Experimental results

According to lab measurements, ZnMnFe3(PO4)3(OH)2(H2O)9 (Pbcm, at 589 nm, schoonerite, least principal value) has a refractive index of 1.618.
In the laboratory, (UO3)6(SO3)(H2O)16 (at 589 nm, uranopilite, middle principal value) shows a refractive index of 1.623.
In the laboratory, Te (at 10600 nm, along [100]) shows a refractive index of 4.8.
In the laboratory, GaN (F-43m, sphalerite, average between LO phonon and gap (n infinity), 298 K) shows a refractive index of 2.3.